Experimental results

Measurements on FeBi4S7 (monoclinic) yield a monoclinic angle β of 104 °.

By experiment, one obtains for Al4(OH)10SO4(H2O)4 (basaluminite) a monoclinic angle β of 104 °.

By experiment, one obtains for Ni45Co5Mn40Sn10 (monoclinic martensite) a monoclinic angle β of 87 °.

By experiment, one obtains for KMgSO4Cl(H2O)3 (kainite) a monoclinic angle β of 95 °.

By experiment, one obtains for TaFeTe4 (α, after heating to 450 °C, coexisting with β phase) a monoclinic angle β of 110 °.

By experiment, one obtains for Na8Ge4Te10 (monoclinic) a monoclinic angle β of 93 °.

By experiment, one obtains for K2Ag2SnSe4 (monoclinic) a monoclinic angle β of 114 °.

Measurements on Ca4LaO(BO3)3 yield a monoclinic angle β of 101 °.

Measurements on SrZn(SeO3)2 (monoclinic) yield a monoclinic angle β of 95 °.

By experiment, one obtains for Bi6Mo2O15 a monoclinic angle β of 103 °.

Measurements on NaCa2Al2(PO4)2F4(OH)(H2O)2 (morinite) yield a monoclinic angle β of 105 °.

Measurements on Dy2OSe2 (monoclinic) yield a monoclinic angle β of 101 °.

Measurements on (NH4)2(MoO2)P2O7 yield a monoclinic angle β of 99 °.

By experiment, one obtains for NbSe3 (monoclinic) a monoclinic angle β of 109 °.

Measurements on YTaO4 (M (monoclinic)) yield a monoclinic angle β of 95 °.

By experiment, one obtains for Na2V6O16(H2O)3 (barnesite) a monoclinic angle β of 95 °.

Measurements on CsTlI4 yield a monoclinic angle β of 105 °.

By experiment, one obtains for K2Al2P8O24 (Ga2K2P8O24 type) a monoclinic angle β of 98 °.

By experiment, one obtains for FeNa3Se3 (Na3FeS3 type) a monoclinic angle β of 90 °.

By experiment, one obtains for K2ZrSi3O9(H2O) (kostylevite) a monoclinic angle β of 105 °.

By experiment, one obtains for Pb2Ni3Se2 (monoclinic) a monoclinic angle β of 124 °.

By experiment, one obtains for Zn3Pb2Te2P2O14 (monoclinic) a monoclinic angle β of 90 °.

Measurements on Ho2Si2O7 (powder, type C (monoclinic)) yield a monoclinic angle β of 102 °.

By experiment, one obtains for CuTi2(PO4)2O2 (powder, α) a monoclinic angle β of 122 °.